Measured properties

compound, source, refractive index
"Cu2Ca2Si3O10(H2O)2 (at 589 nm, kinoite, greatest principal value)", measured, 1.676
"Ni6Co2(CO3)(OH)16(H2O)4 (at 589 nm, comblainite, in the basal plane)", measured, 1.69
GeO (amorphous), measured, 1.78
"NaCaB5O6(OH)6(H2O)5 (at 589 nm, ulexite)", measured, 1.5
"KAlSi3O8 (at 589 nm, orthoclase, greatest principal value)", measured, 1.5243
"CuFe6(PO4)4(OH)8(H2O)4 (at 589 nm, chalcosiderite, single listed index)", measured, 1.84
"Na2HPO4(H2O)7 (at 671 nm, middle principal value)", measured, 1.4395
"Se (at 589 nm, uniaxial form, in the basal plane)", measured, 3
"AlCl3(H2O)6 (at 589 nm, along c, 298 K)", measured, 1.507
"As20Ge20S60 (amorphous, film, at 632.8 nm, before light exposure, film under 100 nm thick)", measured, 2.35
"SnI4 (Pa-3, at 589 nm)", measured, 2.106
(NH4)3InF6 (at 589 nm), measured, 1.412
"SiO2 (amorphous, film, deposited film, N2O flow 120 sccm)", measured, 1.43
"Ca6(H2O)6Mn9O6(PO4)9(H2O)3 (Cc, at 589 nm, robertsite, middle principal value)", measured, 1.82
"K2Mg5Si12O30 (at 589 nm, hexagonal, in the basal plane)", measured, 1.543
"TiO2 (at 589 nm, rutile, synthetic, greatest principal value)", measured, 2.9
"SiO2 (at 589 nm, coesite, greatest principal value)", measured, 1.597
"Na3AlF6 (film, cryolite, coating material)", measured, 1.36
GaAs (at 619.9 nm), measured, 3.88
"NaSr3Al3F16 (at 589 nm, jarlite, middle principal value)", measured, 1.433
"K2Cr2O7 (at 589 nm, α, triclinic, middle principal value)", measured, 1.738
"Na2K8(SO4)5 (at 589 nm, aphthitalite, along c)", measured, 1.5
"MgO (electronic long-wavelength limit, extrapolated from dispersion)", measured, 1.7196
Fe (at 640 nm), measured, 3.03
"(NH4)2FeCl5(H2O) (at 589 nm, middle principal value)", measured, 1.775
"Na9(SO4)4(IO3) (at 589 nm, hectorfloresite, middle principal value)", measured, 1.521
"CaCO3 (R-3c, at 589.3 nm, calcite, relative to air, in the basal plane, 298 K)", measured, 1.6585
"NaAl(CO3)(OH)2 (at 589 nm, dawsonite, greatest principal value)", measured, 1.589
Ge (mean over 2-12 um), measured, 4
"BiOCl (at 589 nm, bismoclite, in the basal plane)", measured, 2.15
"CdTe (polycrystal, at 10000 nm)", measured, 2.672
"Al2O3 (at 589 nm, mixed 4- and 6-coordinated Al, mean over crystal directions if anisotropic)", measured, 1.696